When SiC (P63mc, 1e+20 carriers per cm³, 4H, annealed ohmic contact, Al-implanted p-type (Al concentration given), thermionic field emission fit, with Ti3SiC2) is measured, the Schottky barrier for holes is 0.46 eV. Researchers measured Si (p-type Si, with GdSi2) and found that its Schottky barrier for holes is 0.71 eV. When GaAs (vacuum cleaved, with Pt, 77 K) is measured, the Schottky barrier for holes is 0.48 eV. Researchers measured Si ((111) face, p-type, epitaxial type B, 7-fold interface, with NiSi2) and found that its Schottky barrier for holes is 0.33 eV. Researchers measured GaAs (p-type, with Ag, 300 K) and found that its Schottky barrier for holes is 0.44 eV. When Si ((001) face, epitaxial hexagonal silicide, laterally homogeneous, with GdSi2) is measured, the Schottky barrier for holes is 0.52 eV. Researchers measured AlSb (p-type, with Au) and found that its Schottky barrier for holes is 0.7 eV. When Si ((111) face, type-B interface, laterally homogeneous, with NiSi2) is measured, the Schottky barrier for holes is 0.32 eV. When SiC (P63mc, (0001) face, 4H, annealed at 300 C, with Ti) is measured, the Schottky barrier for holes is 1.94 eV. When GaAs (p-type, with Pd) is measured, the Schottky barrier for holes is 0.485 eV. Researchers measured Si (p-type, with NiSi) and found that its Schottky barrier for holes is 0.45 eV. When Si (p-type, approximate, with Al) is measured, the Schottky barrier for holes is 0.6 eV.